Reported measurements

formula & method & cohesive energy [eV per atom] \\
\hline
NaCl (from experimental ionic cohesive energy, ionization energy and electron affinity) & experiment & 3.2 \\
KH & experiment & 1.9 \\
KF (enthalpy of atomisation) & experiment & 3.8 \\
W (heat of sublimation at 25 C, 298 K) & experiment & 8.8 \\
Rh (Fm-3m, fcc) & experiment & 5.8 \\
Cs2S & experiment & 2.7 \\
Si (Fd-3m, diamond, sublimation energy, Einstein model analysis) & experiment & 4.6 \\
Ta (heat of sublimation at 300 K, 300 K) & experiment & 8.1 \\
N2 (solid, at melting point, not 0 K) & experiment & 4.9 \\
I2 (enthalpy of atomization at 300 K, 300 K) & experiment & 1.1 \\
W (Im-3m, bcc) & experiment & 8.7 \\
Mo (sublimation enthalpy at 298 K, 298 K) & experiment & 7 \\
C & experiment & 7.4 \\
Ti (0 K) & experiment & 4.9 \\
F2 (solid, heat of atomization at melting point) & experiment & 0.87 \\
V (heat of vaporization at room temperature, 298 K) & experiment & 5.2 \\